Reported measurements

CoCr2O4 (Fd-3m, spinel, ferrimagnetic transition) | experimental | Curie temperature 93 K
YCo5 (crystalline compound) | experimental | Curie temperature 977 K